Values from experiment

- TbP5O14 (monoclinic I): unit cell (lab-measured) a = 8.721 Å, b = 8.877 Å, c = 12.911 Å
- TlNiS2 (powder, hexagonal): unit cell (lab-measured) a = 12.275 Å, c = 19.318 Å